Experimental results

composition, source, unit cell
(H3O)2Al22O34 (β-Al2O3), experimental, c = 22.677 Å
Cs2Mo12Se14 (R-3), experimental, "a = 9.661 Å, c = 24.55 Å"
"K7.2Ho3.6(SO4)9 (powder, monoclinic, unique axis c)", experimental, "a = 13.319 Å, b = 18.117 Å, c = 13.294 Å"
Ba8Zn6Fe60O104 (R-3m), experimental, c = 200.4 Å
Mg7Si8O22(OH)2 (anthophyllite), experimental, "a = 18.5 Å, b = 17.9 Å, c = 5.27 Å"
"La4MgNi19 (polycrystal, 3R, coexists with 2H polytype)", experimental, "a = 5.034 Å, c = 48.339 Å"
AlP, experimental, a = 5.462 Å
Co2Nb4PdSe12, experimental, "a = 12.871 Å, b = 3.402 Å, c = 19.436 Å"